Values from experiment

In the laboratory, Ag2Se (β, orthorhombic) shows a unit cell of a = 4.333 Å, b = 7.062 Å, c = 7.761 Å. In the laboratory, Mo0.72N0.28 (β, face-centered tetragonal) shows a unit cell of a = 4.18 Å. In the laboratory, In4GeS4 (cubic) shows a unit cell of a = 12.123 Å. In the laboratory, Fe3(PO4)2(H2O)4 (ludlamite, P21/a setting) shows a unit cell of a = 10.541 Å, b = 4.638 Å, c = 9.285 Å. According to lab measurements, ScB28 (R-3m, powder, β-boron type solid solution) has a unit cell of a = 10.962 Å, c = 24.075 Å. In the laboratory, Ti8Al22Fe3 (Pm-3m, T3, Cu3Au type, approximate composition) shows a unit cell of a = 3.981 Å. According to lab measurements, Ge38Sb8I8 (Pm-3n, type I clathrate) has a unit cell of a = 10.889 Å. In the laboratory, NaNbS2 (P63/mmc) shows a unit cell of a = 3.336 Å, c = 14.52 Å. In the laboratory, GaSe (R3m, γ) shows a unit cell of a = 3.747 Å, c = 23.91 Å. In the laboratory, RuP2 (loellingite, 298 K) shows a unit cell of b = 5.891 Å. In the laboratory, FeSi2 (P4/mmm, tetragonal) shows a unit cell of a = 2.68 Å, c = 5.18 Å. According to lab measurements, PbMoO4 (I41/a, scheelite) has a unit cell of a = 5.47 Å, c = 12.18 Å. In the laboratory, KClO4 (F-43m, cubic, 613 K) shows a unit cell of a = 7.505 Å. In the laboratory, Ru6Th2C5 (P4/mbm) shows a unit cell of a = 9.113 Å, c = 4.186 Å. According to lab measurements, SrSc2(SeO3)4 has a unit cell of a = 9.034 Å, b = 15.678 Å, c = 8.27 Å. In the laboratory, Ag (Fm-3m, fcc) shows a unit cell of a = 4.09 Å.